Values from experiment

Researchers measured YBa2Cu3O7 (typical rounded value) and found that its unit cell is a = 3.8 Å, b = 3.9 Å.
When CaSiO3 (parawollastonite, 298 K) is measured, the unit cell is a = 15.417 Å, b = 7.321 Å, c = 7.066 Å.
When Ni0.8Zn0.2Fe2O4 (Fd-3m, powder, spinel, sol-gel, calcined at 600 °C) is measured, the unit cell is a = 8.402 Å.
When LaRuSn3 is measured, the unit cell is a = 9.773 Å.